Laboratory data

| compound | Néel temperature [K], measured |
|---|---|
| YBa2Cu2.7Fe0.3O6.67 (powder) | 295 |
| FeOOH (lepidocrocite) | 73 |
| Ir0.22Mn0.78 (face-centred tetragonal) | 690 |
| KNiF3 | 253.5 |
| CoO (rock-salt) | 291 |
| CeCoGe3 (I4mm, BaNiSn3 type) | 21 |
| CrSBr (film, exfoliated bilayer) | 140 |
| FeSn | 370 |